Experiments find that HoNi2B2C (for Ho, in the basal plane, 10 to 350 K) has an effective paramagnetic moment of 9.9 μB. Experiment gives GdB6 (Pm-3m, CaB6 type, for Gd) an effective paramagnetic moment of 8 μB.